Experimental results

Co2(OH)3Cl (R-3m, powder) by measurement -> unit cell a = 6.84 Å, c = 14.5 Å
As (orthorhombic, black phosphorus type) by measurement -> unit cell a = 3.63 Å
La0.9Eu0.1BO3 (powder, aragonite) by measurement -> unit cell a = 5.848 Å, b = 8.202 Å, c = 5.094 Å
Ca2MgSi2O7 (P-421m, akermanite) by measurement -> unit cell a = 7.835 Å, c = 5.01 Å
Ti2S3 (10-layer polytype) by measurement -> unit cell a = 3.42 Å
Ni13P3Sn8 (T4, triclinic Ni13P3Sn8 type) by measurement -> unit cell a = 6.461 Å
Ca3Br2CBN (orthorhombic) by measurement -> unit cell a = 14.443 Å, b = 3.906 Å, c = 11.392 Å
CaFe3Si2O8(OH) (ilvaite, Pbnm setting) by measurement -> unit cell a = 8.8 Å, b = 13.07 Å, c = 5.86 Å